For NbReSi, the band gap is zero. ReBe22 is a metal, with no band gap. Re2Y is a metal (E_g = 0 eV). How wide is the band gap in ReSi2? It's about 0.13 eV.